Reported measurements

Researchers measured TbCl3(H2O)6 and found that its density is 2.492 g/cm³.
Researchers measured Rb (293 K) and found that its density is 1.5 g/cm³.